| compound | saturation magnetisation [T], experimental |
|---|---|
| Ni0.78Fe0.22 (saturation induction) | 1.1 |